{"formula": "Nb", "source": "measured", "Young's modulus [GPa]": 115}
{"formula": "W", "source": "measured", "Young's modulus [GPa]": 415.8}